Experiment gives FeS2 (S 2p, referenced to C 1s = 285.0 eV, for S) a core-level binding energy of 162.6 eV.

Experiments find that FeP (Pnma, MnP type, 2p3/2, for P) has a core-level binding energy of 129.5 eV.